[lab-measured] Er (onset of sinusoidal c-axis order): Néel temperature = 80 K
[lab-measured] YBa2Cu3O6.2: Néel temperature = 370 K